Q: What diffusion prefactor D0 has been measured for C (Fd-3m, diamond, effective, trap-limited, deuterium from RF plasma, 5e19 cm-3 boron, homoepitaxial, for H)?
A: 2.5e-11 cm²/s.